Measured properties

Researchers measured Ta and found that its pressure derivative of the bulk modulus is 3.79.
Researchers measured V and found that its pressure derivative of the bulk modulus is 3.5.
Researchers measured KI (Pm-3m, B2, high-pressure phase, equation-of-state fit extrapolated to zero pressure) and found that its pressure derivative of the bulk modulus is 4.3.
Researchers measured Mo (300 K) and found that its pressure derivative of the bulk modulus is 4.5.
When CaSiO3 (perovskite, isothermal) is measured, the pressure derivative of the bulk modulus is 4.8.
Researchers measured MnS and found that its pressure derivative of the bulk modulus is 4.2.
Researchers measured CsCl and found that its pressure derivative of the bulk modulus is 5.1.
When Al4C3 is measured, the pressure derivative of the bulk modulus is 3.4.